Laboratory data

SrCO3 (strontianite, given as specific gravity) was studied experimentally, and its density equals 3.76 g/cm³. LuI3 (R-3, hexagonal, Ce-doped) was studied experimentally, and its density equals 5.6 g/cm³. As measured, KSr2Br5 (Eu-doped) is found to have a density of 3.98 g/cm³. Eu2O3 (cubic) was studied experimentally, and its density equals 7.28 g/cm³. Pt0.552Rh0.448 (thermocouple alloy, 30 wt% Rh) was studied experimentally, and its density equals 17.6 g/cm³. As measured, Nd3B3N6 (rhombohedral) is found to have a density of 6.24 g/cm³. Mn (α, body-centered cubic) was studied experimentally, and its density equals 7.44 g/cm³. As measured, Cu5HoS4 (hexagonal) is found to have a density of 5.39 g/cm³. As measured, CsBr (Pm-3m, CsCl type) is found to have a density of 4.4 g/cm³. Si (film, polycrystalline (polysilicon)) was studied experimentally, and its density equals 2.32 g/cm³. TaC (cubic, 298 K) was studied experimentally, and its density equals 14.65 g/cm³. As measured, KY(WO4)2 is found to have a density of 6.565 g/cm³.